{"formula": "CsGaGeS4 (triclinic)", "source": "measured", "unit cell": "a = 7.161 Å, b = 7.594 Å, c = 14.634 Å"}
{"formula": "Li0.5Fe2.5O4 (spinel)", "source": "measured", "unit cell": "a = 8.331 Å"}
{"formula": "NaBO2 (R-3c)", "source": "measured", "unit cell": "a = 11.93 Å, c = 6.46 Å"}
{"formula": "NdMnNi2 (hexagonal, CeNi3 type (assumed))", "source": "measured", "unit cell": "a = 5.187 Å, c = 16.62 Å"}
{"formula": "YbMnO3 (orthorhombic perovskite (high-pressure phase), quenched from high pressure)", "source": "measured", "unit cell": "b = 5.8 Å"}
{"formula": "Al15Cu8Li2 (Fm-3m, TB (CaF2 type))", "source": "measured", "unit cell": "a = 5.83 Å"}
{"formula": "Ti2Cd (tetragonal C11 type)", "source": "measured", "unit cell": "a = 2.865 Å, c = 13.42 Å"}
{"formula": "SiO2 (β-quartz)", "source": "measured", "unit cell": "a = 4.997 Å, c = 5.455 Å"}
{"formula": "HgMg (Pm-3m, B2 (CsCl type))", "source": "measured", "unit cell": "a = 3.442 Å"}
{"formula": "LaPbBiS4", "source": "measured", "unit cell": "a = 11.7 Å, b = 14.54 Å, c = 4.12 Å"}
{"formula": "RbCoO2 (powder, orthorhombic)", "source": "measured", "unit cell": "a = 5.66 Å, b = 11.35 Å, c = 16.35 Å"}
{"formula": "BaUF6 (LaF3 type)", "source": "measured", "unit cell": "a = 4.265 Å, c = 7.456 Å"}
{"formula": "ErNiGa4 (YNiAl4 type)", "source": "measured", "unit cell": "a = 4.051 Å, b = 15.11 Å, c = 6.542 Å"}
{"formula": "Cr2Sn2Se7 (cubic)", "source": "measured", "unit cell": "a = 10.68 Å"}
{"formula": "CuInS2 (I-42d, chalcopyrite, 300 K)", "source": "measured", "unit cell": "a = 5.52 Å"}
{"formula": "YBaCuFe0.95Mn0.05O5 (P4mm, layered perovskite, 50 K)", "source": "measured", "unit cell": "a = 3.87 Å, c = 7.636 Å"}
{"formula": "Mn3O4 (hausmannite, tetragonal)", "source": "measured", "unit cell": "a = 8.136 Å, c = 9.422 Å"}
{"formula": "EuHg2 (P-3m1, CeCd2 type)", "source": "measured", "unit cell": "a = 4.978 Å, c = 3.71 Å"}
{"formula": "HgO (orthorhombic)", "source": "measured", "unit cell": "b = 3.513 Å, c = 5.504 Å"}
{"formula": "CePd2Ga (YPd2Si type)", "source": "measured", "unit cell": "a = 7.557 Å, b = 7.048 Å, c = 5.79 Å"}
{"formula": "Ti0.5Al0.5N (Fm-3m, film, B1 NaCl type, approximate composition)", "source": "measured", "unit cell": "a = 4.157 Å"}
{"formula": "LaCu5 (P6/mmm, D2d)", "source": "measured", "unit cell": "a = 5.186 Å, c = 4.11 Å"}
{"formula": "Au2MnIn (Fm-3m, L21, 298 K)", "source": "measured", "unit cell": "a = 6.644 Å"}
{"formula": "Na3PaF8 (I4/mmm)", "source": "measured", "unit cell": "a = 5.493 Å, c = 10.97 Å"}
{"formula": "ZrO2 (tetragonal)", "source": "measured", "unit cell": "a = 5.074 Å, c = 5.16 Å"}
{"formula": "BeAl2O4 (chrysoberyl (olivine type))", "source": "measured", "unit cell": "a = 5.476 Å, b = 9.404 Å, c = 4.427 Å"}
{"formula": "Cs2KTbF7 (cubic, (NH4)3ZrF7 type)", "source": "measured", "unit cell": "a = 9.525 Å"}
{"formula": "YNH4(PO3)4 (type VII)", "source": "measured", "unit cell": "a = 11.927 Å, b = 10.357 Å, c = 17.309 Å"}
{"formula": "K2Te (Fm-3m, fluorite)", "source": "measured", "unit cell": "a = 8.15 Å"}
{"formula": "TlZrF5", "source": "measured", "unit cell": "a = 8.112 Å, b = 7.927 Å, c = 7.929 Å"}
{"formula": "Cu2CdSiS4 (orthorhombic)", "source": "measured", "unit cell": "b = 6.489 Å"}
{"formula": "LiAl11O17 (beta alumina, ideal formula; beta alumina normally has excess cation)", "source": "measured", "unit cell": "a = 5.593 Å, c = 22.64 Å"}